Values from experiment

AgNb7O18 by measurement -> band gap 2.8 eV
ZnGa2Te4 (defect chalcopyrite structure uncertain, 298 K) by measurement -> band gap 1.35 eV
KTaO3 (perovskite) by measurement -> band gap 3.7 eV
AlN (adamantine, 300 K) by measurement -> band gap 6.2 eV
Ga0.25Al0.75As (indirect, Schottky barrier photoresponse, 300 K) by measurement -> band gap 2.0 eV
AgBiTe2 (Fm-3m, rocksalt (B1)) by measurement -> band gap 0.3 eV
In0.52Al0.48As by measurement -> band gap 1.45 eV
InAs (77 K) by measurement -> band gap 0.41 eV
InN (P63mc, wurtzite) by measurement -> band gap 0.64 eV
AlAs (F-43m, zincblende, indirect, 300 K) by measurement -> band gap 2.17 eV
PbS (galena) by measurement -> band gap 0.4 eV
In2S3 by measurement -> band gap 2.12 eV
Ga0.5In0.5P (film, CuPt-ordered, ordered, grown at 650 C, photoluminescence, 300 K) by measurement -> band gap 1.85 eV
InSb (from linear temperature fit, optical absorption edge, 298 K) by measurement -> band gap 0.17 eV
CdSe (P63mc, wurtzite, direct (Γ, A valence band), extrapolated to 0 K, 0 K) by measurement -> band gap 1.84 eV
ZnSnP2 (I-42d, chalcopyrite, direct, electroreflectance, 300 K) by measurement -> band gap 1.66 eV